{"formula": "Ag2O (cubic, 298 K)", "source": "measured", "standard entropy [J/(mol K)]": 121}
{"formula": "MnSb (hexagonal, 298 K)", "source": "measured", "standard entropy [J/(mol K)]": 92.5}
{"formula": "FeCO3", "source": "measured", "standard entropy [J/(mol K)]": 95.47}
{"formula": "BeI2 (tetragonal, 298 K)", "source": "measured", "standard entropy [J/(mol K)]": 120.5}
{"formula": "Sm (298.15 K)", "source": "measured", "standard entropy [J/(mol K)]": 69.496}
{"formula": "AgCl (298 K)", "source": "measured", "standard entropy [J/(mol K)]": 96.25}
{"formula": "Ca3(AsO4)2 (298.15 K)", "source": "measured", "standard entropy [J/(mol K)]": 226}
{"formula": "Ni0.1Zn0.9Fe2O4", "source": "measured", "standard entropy [J/(mol K)]": 154}
{"formula": "ZnO (298 K)", "source": "measured", "standard entropy [J/(mol K)]": 44}
{"formula": "As (298 K)", "source": "measured", "standard entropy [J/(mol K)]": 35.2}
{"formula": "Nb2C (β, S298 - S0, without zero-point entropy, 298 K)", "source": "measured", "standard entropy [J/(mol K)]": 64.2}
{"formula": "NiCl2(H2O)2", "source": "measured", "standard entropy [J/(mol K)]": 175.73}
{"formula": "CaSO4 (orthorhombic)", "source": "measured", "standard entropy [J/(mol K)]": 107}
{"formula": "Y2O3 (298 K)", "source": "measured", "standard entropy [J/(mol K)]": 99.1}
{"formula": "Cr (298 K)", "source": "measured", "standard entropy [J/(mol K)]": 23.76}
{"formula": "MoB (tetragonal, 298 K)", "source": "measured", "standard entropy [J/(mol K)]": 25.3}
{"formula": "MgI2 (298 K)", "source": "measured", "standard entropy [J/(mol K)]": 130}
{"formula": "CoP3 (298 K)", "source": "measured", "standard entropy [J/(mol K)]": 98.4}
{"formula": "SrWO4 (298 K)", "source": "measured", "standard entropy [J/(mol K)]": 138.07}
{"formula": "KBH4 (cubic)", "source": "measured", "standard entropy [J/(mol K)]": 107}
{"formula": "CaH2 (orthorhombic, 298 K)", "source": "measured", "standard entropy [J/(mol K)]": 42}
{"formula": "Nd2(SO4)3(H2O)8 (298.15 K)", "source": "measured", "standard entropy [J/(mol K)]": 673}
{"formula": "KIO3 (P21/m, monoclinic, 298 K)", "source": "measured", "standard entropy [J/(mol K)]": 151.4}
{"formula": "CdSO4 (298 K)", "source": "measured", "standard entropy [J/(mol K)]": 123}
{"formula": "Sn (gray tin, 298 K)", "source": "measured", "standard entropy [J/(mol K)]": 44.73}
{"formula": "HfC (298 K)", "source": "measured", "standard entropy [J/(mol K)]": 41.173}
{"formula": "PbS (298 K)", "source": "measured", "standard entropy [J/(mol K)]": 91}
{"formula": "Fe2O3 (298 K)", "source": "measured", "standard entropy [J/(mol K)]": 89.6}
{"formula": "As2S3 (298 K)", "source": "measured", "standard entropy [J/(mol K)]": 164}
{"formula": "Ni3S4 (298 K)", "source": "measured", "standard entropy [J/(mol K)]": 186.6}
{"formula": "Zn2SiO4 (hexagonal, 298 K)", "source": "measured", "standard entropy [J/(mol K)]": 131.4}
{"formula": "CdBr2 (298 K)", "source": "measured", "standard entropy [J/(mol K)]": 133.5}